[experimental] Eu3Fe5O12 (Ia-3d, garnet, first of two magnetically inequivalent Eu sites, extrapolated to 0 K, for Eu): hyperfine field = 630 kOe
[experimental] Fe (dilute implanted impurity with two or more vacancies (129Te source), for I): hyperfine field = 460 kOe
[experimental] Fe (at dilute Sn impurity in pure iron, for Sn): hyperfine field = 82 kOe
[experimental] Co2MnSb (for Sb, 77 K): hyperfine field = 277 kOe
[experimental] Fe2.85Mn0.15Si (B site, for Fe, 77 K): hyperfine field = 320 kOe
[experimental] Ca0.1Gd2.9Sn0.1Fe4.9O12 (garnet, octahedral a site, for Sn, 77 K): hyperfine field = 208 kOe
[experimental] FeCl2(H2O)4 (for Fe, 0.4 K): hyperfine field = 260 kOe
[experimental] FeS (troilite, for Fe): hyperfine field = 310 kOe
[experimental] Co (Ni impurity in Co host, for Ni, 77 K): hyperfine field = 189 kOe
[experimental] Fe3B7O13Br (trigonal boracite, site C, for Fe, 14.9 K): hyperfine field = 49.7 kOe
[experimental] Fe3O4 (magnetite, B site Fe2+, second component, for Fe, 82 K): hyperfine field = 374 kOe
[experimental] GdFeO3 (distorted perovskite, extrapolated to 0 K, for Fe, 0 K): hyperfine field = 551 kOe
[experimental] Fe5C2 (powder, χ-carbide, site III, phase in used catalyst, for Fe, 295 K): hyperfine field = 114 kOe
[experimental] PtMnSb (for Sb): hyperfine field = 280 kOe
[experimental] Fe (dilute implanted Xe impurity, high-field site, for Xe, 4.2 K): hyperfine field = 1480 kOe
[experimental] Cr1.4Fe0.6O3 (R-3c, corundum, for Fe, 181 K): hyperfine field = 380 kOe